[measured] Bi2S3 (polycrystal, lattice part, doped with 0.75 wt% HfCl4, Hf-rich nanoprecipitates and some pores, 673 K): thermal conductivity = 0.57 W/(m K)
[measured] Mo (Im-3m, A2, 477 K): thermal conductivity = 125 W/(m K)
[measured] WS2 (bilayer): thermal conductivity = 53 W/(m K)
[measured] C (Fd-3m, diamond, natural diamond, 573 K): thermal conductivity = 1000 W/(m K)
[measured] HgCl (calomel, in the basal plane, 298 K): thermal conductivity = 0.8 W/(m K)
[measured] W (90 K): thermal conductivity = 192 W/(m K)
[measured] Mg (100 K): thermal conductivity = 169 W/(m K)
[measured] CuI (from smoothed fit to data, 298 K): thermal conductivity = 1.705 W/(m K)